Hf (sublimation enthalpy at 298 K, 298 K) by measurement -> cohesive energy 611.3 kJ/mol
Sb by measurement -> cohesive energy 259 kJ/mol
Li (standard enthalpy of atomization) by measurement -> cohesive energy 159 kJ/mol
In (tetragonal, standard enthalpy of atomisation) by measurement -> cohesive energy 238.5 kJ/mol
La (enthalpy of atomization at 298.15 K, 298.15 K) by measurement -> cohesive energy 431 kJ/mol
Ba (enthalpy of atomisation) by measurement -> cohesive energy 176 kJ/mol
Cr (atomisation enthalpy at 298.15 K, 298.15 K) by measurement -> cohesive energy 397 kJ/mol
Be (P63/mmc, hcp, sublimation enthalpy) by measurement -> cohesive energy 321 kJ/mol